Researchers measured PtV3.5 (A15) and found that its superconducting temperature is 1.3 K.

When Cu2Mo6S8 (Chevrel phase) is measured, the superconducting temperature is 10 K.

Researchers measured BiSr0.88Ca0.91Cu1.4O4.2 (ceramic, Bi-2223, triple CuO2 layer, phase in multiphase sintered specimen, EPMA composition) and found that its superconducting temperature is 110 K.

When Bi2Sr2Ca7Cu8O20 (film, 2278, approximate, highest measured, underdoped single-crystal film, oxygen content 20+x) is measured, the superconducting temperature is 60 K.

Researchers measured NbNi2Sn (Fm-3m, Heusler) and found that its superconducting temperature is 2.9 K.

Researchers measured Nb60Mo20Si20 (amorphous, melt-quenched amorphous alloy) and found that its superconducting temperature is 5 K.

Researchers measured Hg (γ) and found that its superconducting temperature is 3.7 K.

When Rh2P (C1, formula printed as PRh2) is measured, the superconducting temperature is 1.3 K.

When LaPd0.85Bi2 is measured, the superconducting temperature is 2.1 K.

When La0.75Y0.25 (P63/mmc, dhcp) is measured, the superconducting temperature is 2 K.

Researchers measured GaV and found that its superconducting temperature is 7.6 K.

When YbC6 (P63/mmc) is measured, the superconducting temperature is 6.5 K.

When Y0.8Ca0.2Ba2Cu2.85Ni0.15O7 (ceramic, nominal composition, oxygen content 7-delta) is measured, the superconducting temperature is 76 K.

When ZrB (cubic, extra diffraction lines present) is measured, the superconducting temperature is 3.4 K.

Researchers measured Nb0.118Mo0.313Ru0.398Rh0.071Pd0.100 (hcp) and found that its superconducting temperature is 5.6 K.

When Y2C2Br2 is measured, the superconducting temperature is 5 K.

When YBa2Cu3O7 (film, zero resistance, layer in coated-conductor tape) is measured, the superconducting temperature is 90 K.

When Tl1.82Ba2CuO5.49 (polycrystal, as quenched) is measured, the superconducting temperature is 74 K.

When NbRe (not the cubic chi phase) is measured, the superconducting temperature is 3.8 K.

When Sn (zero field) is measured, the superconducting temperature is 3.7 K.

Researchers measured Nd1.3Ba1.7Cu3O7.14 (tetragonal 1-2-3, zero resistance) and found that its superconducting temperature is 14 K.

Researchers measured CeCu2Si2 (sample dependent) and found that its superconducting temperature is 0.64 K.

Researchers measured V3Ge (Pm-3n, film, A15, highest onset temperature, getter-sputtered) and found that its superconducting temperature is 11 K.

When Au2Bi (Fd-3m, cubic Laves) is measured, the superconducting temperature is 1.9 K.

When SrTiO3 (5e+19 carriers per cm³, La-doped n-type, optimum of superconducting dome) is measured, the superconducting temperature is 0.44 K.

When EuBa2Cu3O7 (onset, oxygen content 7-x) is measured, the superconducting temperature is 94 K.

When V is measured, the superconducting temperature is 5.3 K.

When Ba0.6K0.4BiO3 (cubic perovskite, approximate value) is measured, the superconducting temperature is 34 K.

Researchers measured Sn (film, thin film) and found that its superconducting temperature is 3.6 K.

Researchers measured Nb0.25Zr0.75 and found that its superconducting temperature is 8.3 K.

Researchers measured Bi2Sr2Ca2Cu3O10 (film, high-Tc phase (2223), zero resistance, c-axis oriented thick film on MgO, main phase 2223 with some 2212, nominal oxygen content) and found that its superconducting temperature is 107 K.

Researchers measured Bi2Sr2Ca2Cu3O10 (Bi-2223, approximate; partly Pb-substituted on Bi site, oxygen-deficient) and found that its superconducting temperature is 110 K.